Q: What magnetic order has been measured for Nd0.5Sr0.5MnO3 (CE-type, charge/orbital-ordered insulating state)?
A: antiferromagnetic.

Task: give the experimental result for Pt0.5Mn0.5 (polycrystal, annealed).
Answer: magnetic order antiferromagnetic

Q: What magnetic order has been measured for MnBi2Te4 (layered tetradymite-type, septuple layers, bulk, A-type, out-of-plane easy axis)?
A: antiferromagnetic.

Q: What magnetic order has been measured for DyMo6S8 (Chevrel phase, coexists with superconductivity)?
A: antiferromagnetic.

Q: What magnetic order has been measured for YMn3Al4O12 (A-site-ordered perovskite)?
A: antiferromagnetic.

Task: give the experimental result for Y2Fe17 (crystalline compound, not amorphous).
Answer: magnetic order ferromagnetic

Q: What magnetic order has been measured for LaCrO3 (orthorhombic perovskite, G-type)?
A: antiferromagnetic.

Task: give the experimental result for MnPSe3.
Answer: magnetic order antiferromagnetic